Values from experiment

[measured] La0.91Sr0.09F2.91 (film, DC conductivity, from ln(sigma T) vs 1/T, for F, 300 to 570 K): activation energy of ionic conduction = 529 meV